Values from experiment

[measured] S (face-centred orthorhombic, 293 K): unit cell = a = 10.437 Å, b = 12.845 Å, c = 24.369 Å
[measured] Ba (cI2, 298 K): unit cell = a = 5.023 Å
[measured] CeFeNi4: unit cell = a = 4.916 Å, c = 4.029 Å
[measured] Ca3Si2O7 (kilchoanite): unit cell = a = 11.42 Å, b = 5.09 Å, c = 21.95 Å
[measured] CaB2Si2O8 (constant term of fit to thermal expansion data, at T = 0 of unstated scale): unit cell = a = 8.041 Å, b = 7.73 Å, c = 8.761 Å
[measured] Ca2Al2.16Fe0.84Si3O12(OH) (epidote): unit cell = a = 8.888 Å, b = 5.628 Å, c = 10.152 Å
[measured] Er2SiO4Se: unit cell = a = 6.002 Å, b = 6.88 Å, c = 10.752 Å
[measured] DyRhO3 (orthorhombic): unit cell = a = 5.245 Å, b = 5.731 Å, c = 7.6 Å
[measured] PaOS (tetragonal): unit cell = a = 3.83 Å, c = 6.7 Å
[measured] HfSiO4 (I41/amd, zircon type (hafnon), synthetic): unit cell = c = 5.967 Å
[measured] V3Si (Pm-3n, polycrystal, A15, Si-poor V3Si, sample contains parasitic second phase): unit cell = a = 4.738 Å
[measured] Ba16Cu3Ir10O39 (P321): unit cell = a = 10.134 Å, c = 35.056 Å
[measured] Ni50.7Mn27.7Ga21.6 (10M martensite, monoclinic cell, unique axis c, gamma 90.29 deg): unit cell = a = 5.96 Å, b = 5.943 Å, c = 5.607 Å
[measured] Ga3Ti (I4/mmm, D022): unit cell = a = 3.789 Å, c = 8.734 Å
[measured] CaCO3 (R-3c, calcite): unit cell = a = 4.99 Å, c = 17.06 Å
[measured] CsNiPdF5 (orthorhombic): unit cell = a = 6.499 Å, b = 7.504 Å, c = 10.575 Å
[measured] BaDy0.5Nb0.5O3 (perovskite, cubic or pseudocubic cell): unit cell = a = 4.224 Å
[measured] Cu9Ag5HgS8 (balkanite): unit cell = a = 10.62 Å, b = 9.42 Å, c = 3.92 Å
[measured] NaCaPO4 (buchwaldite): unit cell = a = 20.397 Å, b = 5.412 Å, c = 9.161 Å
[measured] CsHgBr3 (perovskite-type): unit cell = a = 5.77 Å
[measured] CaSO4(H2O)2 (gypsum): unit cell = b = 15.15 Å, c = 6.28 Å
[measured] NdTe3 (NdTe3 type): unit cell = c = 4.364 Å
[measured] CaAl2Si2O8 (anorthite): unit cell = a = 8.18 Å, b = 12.88 Å, c = 14.17 Å
[measured] KPuF5 (KUF5 type): unit cell = a = 14.94 Å, c = 10.36 Å
[measured] FePd3 (Pm-3m, powder, AuCu3 type, ordered, about 12% Pd on Fe sites, 296 K): unit cell = a = 3.852 Å
[measured] LaMnO3 (R-3c, rhombohedral perovskite): unit cell = a = 5.531 Å, c = 13.488 Å
[measured] TmRhSn (P-62m, Fe2P type): unit cell = a = 7.534 Å, c = 3.69 Å
[measured] CaTiO3 (E2_1 (perovskite type)): unit cell = a = 3.81 Å
[measured] MgO: unit cell = a = 4.213 Å
[measured] Ti4O7 (γ, triclinic cell, 298 K): unit cell = c = 12.478 Å
[measured] Al45V7 (monoclinic): unit cell = a = 25.4 Å, b = 7.59 Å, c = 11 Å
[measured] LaOF (P4/nmm, γ, PbFCl type): unit cell = a = 4.091 Å, c = 5.852 Å